Si3N4 (amorphous, film, approximate) | measured | static permittivity 7.6
BaTiO3 (tetragonal, constant stress, poled multidomain, 90° domain size 22 um, along [111], 298 K) | measured | static permittivity 2010
BeO (P63mc, wurtzite, at 1 MHz, 293 K) | measured | static permittivity 6.5
Zr0.8TiSn0.2O4 (ceramic, at microwave frequencies) | measured | static permittivity 38
BN (film, stoichiometric CVD film) | measured | static permittivity 5.8
Y3Fe5O12 (Ia-3d, ceramic, garnet, microwave frequency, commercial material) | measured | static permittivity 15
ZnO (P63mc, wurtzite, low frequency, along a) | measured | static permittivity 7.8
Si3N4 (amorphous, film, at 1 MHz, deposited at 50-400 C, contains hydrogen (N-H 8-10%)) | measured | static permittivity 7.1
Sr0.5Ba0.5Nb2O6 (along c) | measured | static permittivity 380
PbTiO3 (ceramic, poled, along poling axis, constant strain (clamped)) | measured | static permittivity 133
SiO2 (quartz, X-cut, along a, 293 K) | measured | static permittivity 4.5
Ba3NiNb2O9 (ceramic, microwave frequency) | measured | static permittivity 31
NaNO2 (unclamped, along c) | measured | static permittivity 5
Ba2NaNb5O15 (orthorhombic, clamped (constant strain), along c, 296 K) | measured | static permittivity 32
Al2O3 (ceramic, at 1 MHz, weak field, 298 K) | measured | static permittivity 8.6
SrTiO3 (amorphous, film, approximate, as-deposited 50 nm ALD film, Sr-rich (~60 at% Sr), Pt electrodes, at 100 kHz) | measured | static permittivity 10
SiO2 (amorphous, fused quartz, 50 Hz to 100 MHz, 293 to 423 K) | measured | static permittivity 3.8
Y2O3 (film, solution-processed, spin-coated, calcined at 300 °C) | measured | static permittivity 15
La3Ga5.5Nb0.5O14 (langasite type, along c) | measured | static permittivity 79
CrTaO4 (ceramic, at 4 GHz) | measured | static permittivity 9.7
CoO (296 K) | measured | static permittivity 12
CuCl (clamped) | measured | static permittivity 7.5
KI (Fm-3m, NaCl structure, 75 K) | measured | static permittivity 4.8
BeO (ceramic) | measured | static permittivity 5.8
Pb3Sc2WO9 (ceramic, small-signal, approximate, 298 K) | measured | static permittivity 2000
BaTiO3 (perovskite, tetragonal 4mm, along c) | measured | static permittivity 135
MgWO4 (at 5 to 500 kHz, along a, 298 K) | measured | static permittivity 18
Sr5NbTa3O15 (ceramic, at 5.14 GHz) | measured | static permittivity 36
AlSb (cubic) | measured | static permittivity 12
MgO (at 7.35 GHz, 300 K) | measured | static permittivity 9
MnWO4 (tensor component 22, at 5-500 kHz, along b, 298 K) | measured | static permittivity 14
KF (table mostly at 300 K) | measured | static permittivity 5.5